In the laboratory, Sr0.61Ba0.39Nb2O6 shows a static permittivity of 880. In the laboratory, CdS (clamped (constant strain), along c) shows a static permittivity of 9.53. In the laboratory, (Ba0.96Ca0.04)(Ti0.95Zr0.05)O3 (at 1 kHz) shows a static permittivity of 2070. In the laboratory, BaTi0.45Ni0.275W0.275O3 (ceramic, microwave frequency) shows a static permittivity of 21.6. According to lab measurements, CaF2 (as-cleaved, frequency independent 10^2 to 10^7 Hz, 303 K) has a static permittivity of 6.8. In the laboratory, AlN (P63mc, wurtzite, constant strain (clamped), along c) shows a static permittivity of 10. According to lab measurements, LiIO3 (point group 6, constant stress, along a) has a static permittivity of 12.5. In the laboratory, Ba(Mg0.5W0.5)O3 (ceramic, microwave frequency) shows a static permittivity of 17.